Measured properties

- Be3Al2Si6O18 (beryl, 298 K): elastic constant C13 (measured) 114.5 GPa
- La3Ga5SiO14 (P321, langasite, 293 K): elastic constant C13 (measured) 95.6 GPa
- Mg (P63/mmc, hcp, 80 K): elastic constant C13 (measured) 21.68 GPa
- U (α, 298 K): elastic constant C13 (measured) 21.77 GPa
- TiO2 (P42/mnm, rutile): elastic constant C13 (measured) 146.6 GPa
- Mg2SiO4 (wadsleyite (β), 298 K): elastic constant C13 (measured) 110 GPa
- MgSiO3 (enstatite, orthorhombic pyroxene, 298 K): elastic constant C13 (measured) 54 GPa
- Mn2SiO4 (300 K): elastic constant C13 (measured) 95.2 GPa
- ZnO (zincite, 298 K): elastic constant C13 (measured) 104 GPa
- GaPO4 (alpha-quartz type, 298 K): elastic constant C13 (measured) 24.87 GPa
- Al2O3 (sapphire): elastic constant C13 (measured) 111 GPa
- Zr: elastic constant C13 (measured) 67 GPa
- Bi2Mn4O10 (mullite-type, 298 K): elastic constant C13 (measured) 157 GPa
- Ti (73 K): elastic constant C13 (measured) 68 GPa
- HIO3 (α, constant electric field): elastic constant C13 (measured) 11.1 GPa
- Er (P63/mmc, hcp): elastic constant C13 (measured) 22.6 GPa
- NaFe3B3Al6Si6O27(OH)3F (schorl (tourmaline)): elastic constant C13 (measured) 53 GPa
- Sb (298 K): elastic constant C13 (measured) 26.13 GPa
- Al2O3 (trigonal, adiabatic, 298 K): elastic constant C13 (measured) 111 GPa
- Al2O3 (1800 K): elastic constant C13 (measured) 99.1 GPa
- Mg2SiO4 (forsterite, 300 K): elastic constant C13 (measured) 68 GPa
- HIO3 (α): elastic constant C13 (measured) 11.1 GPa
- Gd (300 K): elastic constant C13 (measured) 20.73 GPa
- Mg1.8Fe0.2SiO4 (olivine, 1100 K): elastic constant C13 (measured) 63.4 GPa